NiSb2 (Pnnm, marcasite, from X-ray cell) by measurement -> density 8.01 g/cm³
(NH4)2Cr2O7 (298 K) by measurement -> density 2.2 g/cm³
BeAlSiO4(OH) (euclase, natural mineral, specific gravity) by measurement -> density 3.1 g/cm³
Ca2B5O9Cl(H2O) (Cc, hilgardite-4M, calculated from X-ray cell) by measurement -> density 2.676 g/cm³
S (α, orthorhombic, 293 K) by measurement -> density 2.06 g/cm³
ZnS (P63mc, wurtzite, 298 K) by measurement -> density 4.084 g/cm³
CaSO4(H2O)0.5 (α-hemihydrate) by measurement -> density 2.76 g/cm³
ZrB12 (UB12 type) by measurement -> density 3.7 g/cm³
CoAl2O4 (cubic) by measurement -> density 4.5 g/cm³
Na2Si2O5 (P21/c, natrosilite (β), calculated from X-ray cell) by measurement -> density 2.51 g/cm³
Ce (fcc, 298 K) by measurement -> density 6.78 g/cm³
Be12V (298 K) by measurement -> density 2.39 g/cm³